Reported measurements

Q: What refractive index has been measured for Nd0.05Gd0.95Al3(BO3)4 (at 1064.1 nm, along c)?
A: 1.6884.

Task: give the experimental result for Al2SiO5 (at 589 nm, sillimanite, dark brown crystal, greatest principal value).
Answer: refractive index 1.6773

Q: What refractive index has been measured for AgAsS2 (at 671 nm, trechmannite, lithium light)?
A: 2.6.

Task: give the experimental result for ZnCO3 (at 589 nm, smithsonite, in the basal plane).
Answer: refractive index 1.85

Task: give the experimental result for Mg5(SiO4)2F2 (at 589 nm, chondrodite, middle principal value).
Answer: refractive index 1.594

Task: give the experimental result for CaSiO3 (film, at 600 nm).
Answer: refractive index 1.68

Task: give the experimental result for LiIO3 (along c).
Answer: refractive index 1.7168

Q: What refractive index has been measured for ZnS (ceramic, at 12000 nm, hot pressed, 298 K)?
A: 2.1689.

Task: give the experimental result for KI (at 28000 nm).
Answer: refractive index 1.56

Task: give the experimental result for FePO4(H2O)2 (Pbca, at 589 nm, strengite, least principal value).
Answer: refractive index 1.707

Task: give the experimental result for Si (IR window material).
Answer: refractive index 3.42

Task: give the experimental result for CdO (long-wavelength limit, n infinity).
Answer: refractive index 2.15

Q: What refractive index has been measured for MgF2 (at 590 nm, along c)?
A: 1.385.

Task: give the experimental result for CdS (at 589 nm, hexagonal, along c, 298 K).
Answer: refractive index 2.529

Q: What refractive index has been measured for CaCO3 (R-3c, at 547 nm, calcite, along c, 73 K)?
A: 1.486.

Task: give the experimental result for Cu2Pb5(SO4)3(CO3)(OH)6 (at 589 nm, caledonite, middle principal value).
Answer: refractive index 1.866